Experimental results

SiV3 (Pm-3n, A15, with 0.25% Fe, Mn) by measurement -> superconducting temperature 17 K
DyBaSrCu3O6.97 by measurement -> superconducting temperature 81.4 K
Ag4Ge (hexagonal) by measurement -> superconducting temperature 0.8 K
La0.87Sr0.13OFeAs by measurement -> superconducting temperature 25 K
Nb0.137Ti0.76Ta0.103 (Im-3m, β (bcc)) by measurement -> superconducting temperature 6.7 K
ThB by measurement -> superconducting temperature 1.77 K
Be (mean of repeated cooldowns) by measurement -> superconducting temperature 0.02266 K
KC6 (metastable graphite intercalation compound synthesised under high pressure) by measurement -> superconducting temperature 1.5 K
Ga (γ) by measurement -> superconducting temperature 7.5 K
V3Si (zero magnetic field) by measurement -> superconducting temperature 17 K
Eu0.6Sn0.4Mo6S8Br0.1 (ceramic, Chevrel phase) by measurement -> superconducting temperature 7.8 K
NdMo6Se8 (Chevrel phase, rhombohedral) by measurement -> superconducting temperature 8.2 K